composition, source, density [g/cm³]
"Ba7Al4Sb9 (orthorhombic, X-ray density)", experimental, 5.1
Pb3Se2Br2 (cubic), experimental, 7.7
V0.769Ti0.158Cr0.073 (V-15Ti-7.5Cr by weight), experimental, 5.9
"NaCrSi2O6 (C2/c, cosmochlor (clinopyroxene))", experimental, 3.6
"FeS2 (marcasite, specific gravity of natural mineral)", experimental, 4.9
"Ca5(PO4)3F (P63/m, apatite, X-ray density)", experimental, 3.2
Ta (given as specific gravity), experimental, 17
K4V(CN)6NO(KOH)0.5(H2O)0.5 (P-4), experimental, 1.9
"LaMg0.5Ti0.5O3 (perovskite, X-ray density)", experimental, 6.1
"ThNi2Si2 (I4/mmm, ThCr2Si2 type, X-ray density)", experimental, 8.5
In (distorted fcc), experimental, 7.3
CaSrV2O6(OH)2(H2O)3 (delrioite), experimental, 3.1